Table 1. Band gap of some solids
Material	$E_g$ (eV)
lead(II) carbonate	4.4
SrC6	0